Measured properties

[experimental] Ti0.706V0.294 (β (bcc)): density = 4.929 g/cm³
[experimental] Al2O3 (printed as specific gravity): density = 3.97 g/cm³
[experimental] BeSO4(H2O)4 (I-4c2, tetragonal H4_3): density = 1.711 g/cm³
[experimental] Be (293 K): density = 1.845 g/cm³
[experimental] Cu2CdSnS4 (tetragonal): density = 4.766 g/cm³
[experimental] K(Li1.5Al1.5)(Si3Al)O10(OH)2 (trilithionite): density = 2.8 g/cm³
[experimental] NaPF6 (Fm-3m, cubic): density = 2.505 g/cm³
[experimental] CaMg(AsO4)(OH) (P212121, adelite, natural mineral, specific gravity): density = 3.73 g/cm³
[experimental] TbBr3 (R-3, FeCl3 type): density = 4.67 g/cm³
[experimental] ReO2 (monoclinic): density = 11.4 g/cm³
[experimental] CoO(OH): density = 4.6 g/cm³
[experimental] PbBi2S4 (galenabismuthite, specific gravity, 298 K): density = 7.04 g/cm³
[experimental] ZnPtCl6(H2O)6 (285 K): density = 2.717 g/cm³
[experimental] Pt0.908Ru0.092 (composition converted from weight percent): density = 20.67 g/cm³
[experimental] CaSiF6 (tetragonal, 291 K): density = 2.66 g/cm³
[experimental] Na3PO4(H2O)12 (288 to 298 K): density = 1.62 g/cm³